Values from experiment

Fe (Fm-3m, γ (fcc), phase stable 912-1394 C) | experimental | unit cell a = 3.65 Å
Mn2SiO4 (tephroite) | experimental | unit cell a = 4.9 Å, b = 10.6 Å, c = 6.26 Å
Ni0.75Mo0.25 | experimental | unit cell c = 4.2 Å
Pt(NH3)2(NO3)2 (cis) | experimental | unit cell a = 9.76 Å, b = 10.09 Å, c = 13.49 Å
MnU3O10 (pseudohexagonal, alpha-UO3-derived, pseudohexagonal cell, dry-prepared) | experimental | unit cell a = 3.8 Å, c = 4.14 Å
In2S3 (β, cation-deficient spinel type, tetragonal) | experimental | unit cell a = 7.62 Å, c = 32.36 Å
NbS (P63/mmc, NiAs type, 298 K) | experimental | unit cell a = 3.32 Å, c = 6.46 Å
Ho5B2C7 | experimental | unit cell c = 12.14 Å
Ga0.12Bi1.8Fe1.08SbO7 (Fd-3m, pyrochlore) | experimental | unit cell a = 10.44 Å
MoO3 (α) | experimental | unit cell a = 3.96 Å, b = 13.86 Å, c = 3.7 Å
Ce (Fm-3m, fcc, low-temperature collapsed phase) | experimental | unit cell a = 4.85 Å
Nd (Im-3m, β, bcc, above 863 C) | experimental | unit cell a = 4.13 Å
Sr2Gd8(SiO4)6O2 (P63/m, apatite) | experimental | unit cell a = 9.47 Å, c = 6.97 Å
Mg6Cr2(OH)16CO3(H2O)4 (barbertonite, hexagonal, cell with a doubled relative to observed cell) | experimental | unit cell a = 6.17 Å, c = 15.52 Å
PtTe2 (P-3m1, CdI2 type) | experimental | unit cell a = 4.02 Å, c = 5.21 Å
UB4 (P4/mbm, ThB4 type) | experimental | unit cell a = 7.08 Å, c = 3.98 Å
Fe1.5Cr1.5O4 (Fd-3m, spinel, 293 K) | experimental | unit cell a = 8.4 Å
TiN (film, fcc, 298 K) | experimental | unit cell a = 4.22 Å
Ti(HPO4)2(H2O) (α-ZrP type, monoclinic) | experimental | unit cell a = 8.63 Å, b = 5 Å, c = 16.18 Å
Tl2KMoF6 (Fm-3m, cubic elpasolite) | experimental | unit cell a = 8.98 Å
YBa2Cu3O6.2F0.63 (powder, orthorhombic) | experimental | unit cell a = 3.82 Å, b = 3.89 Å, c = 11.69 Å
PbSe (Fm-3m, NaCl (B1) type) | experimental | unit cell a = 6.13 Å
PrBa2Cu2.85Co0.15O7 (ceramic, oxygen content 7-δ) | experimental | unit cell a = 3.91 Å, b = 3.92 Å, c = 11.73 Å
Cu3AsS4 | experimental | unit cell b = 7.4 Å